Task: give the experimental result for GaP (F-43m, zincblende, exciton Rydberg).
Answer: exciton binding energy 22 meV

Task: give the experimental result for GaAs (bulk).
Answer: exciton binding energy 4 meV

Task: give the experimental result for Ge (indirect exciton, upper level of split ground state, 4.2 K).
Answer: exciton binding energy 3.14 meV

Task: give the experimental result for CuCl (F-43m, zincblende).
Answer: exciton binding energy 190 meV

Q: What exciton binding energy has been measured for GaN (P63mc, wurtzite, A exciton, low temperature)?
A: 26.3 meV.

Q: What exciton binding energy has been measured for Cu2O (n = 1 ground state, yellow exciton)?
A: 150 meV.

Q: What exciton binding energy has been measured for InSb (approximate, Wannier exciton)?
A: 0.6 meV.

Task: give the experimental result for CuGaSe2.
Answer: exciton binding energy 9.5 meV

Q: What exciton binding energy has been measured for ZnS (bulk)?
A: 37 meV.

Q: What exciton binding energy has been measured for GaAs (1s exciton)?
A: 4.6 meV.

Q: What exciton binding energy has been measured for GaN (film, C exciton)?
A: 23 meV.

Q: What exciton binding energy has been measured for TlBr (free exciton at indirect gap)?
A: 19 meV.

Q: What exciton binding energy has been measured for CdSe?
A: 16 meV.

Task: give the experimental result for GaSe (direct exciton ground state).
Answer: exciton binding energy 19.5 meV

Task: give the experimental result for CdS (bulk).
Answer: exciton binding energy 28 meV

Q: What exciton binding energy has been measured for CuGaSe2 (I-42d, chalcopyrite)?
A: 20 meV.

Task: give the experimental result for GaN (P63mc, film, wurtzite, A exciton, from n = 2 state, thick nearly strain-free layer, 2 K).
Answer: exciton binding energy 26 meV